Laboratory data

Q: What monoclinic angle β has been measured for Ca1.95Eu0.05Si5N8 (powder, monoclinic, 8 wt% BaF2 added, Ba partly on Ca site)?
A: 112.07 °.

Task: give the experimental result for Mn5C2 (monoclinic).
Answer: monoclinic angle β 97.75 °

Q: What monoclinic angle β has been measured for Li2FeSiO4 (P2_1/n)?
A: 89.941 °.

Q: What monoclinic angle β has been measured for CuLu3.33Pb1.5Se7 (monoclinic)?
A: 104.36 °.

Task: give the experimental result for PdNa2P2O7.
Answer: monoclinic angle β 114.11 °

Task: give the experimental result for Cs2U(SO4)3(H2O)2.
Answer: monoclinic angle β 102.18 °

Q: What monoclinic angle β has been measured for (H3AsO4)2(H2O)?
A: 109.6 °.

Task: give the experimental result for K(NpO2)B10O14(OH)4.
Answer: monoclinic angle β 91.302 °

Task: give the experimental result for LiIn(WO4)2.
Answer: monoclinic angle β 91.04 °

Task: give the experimental result for Na3Sr(PO4)(CO3) (crawfordite).
Answer: monoclinic angle β 90 °

Q: What monoclinic angle β has been measured for Na2SnF6 (Na2SnF6 type)?
A: 116.6 °.

Task: give the experimental result for (UO2)(HSeO3)2(H2O) (C2/c setting).
Answer: monoclinic angle β 98.09 °

Task: give the experimental result for Ca0.922Sr0.078C2O4(H2O) (powder, whewellite).
Answer: monoclinic angle β 109.54 °

Q: What monoclinic angle β has been measured for CsK2BiCl6 (monoclinic)?
A: 99.24 °.

Q: What monoclinic angle β has been measured for Dy2Co3Ge5 (Lu2Co3Si5 type)?
A: 92 °.

Q: What monoclinic angle β has been measured for TlPO3 (RbPO3 type)?
A: 96.72 °.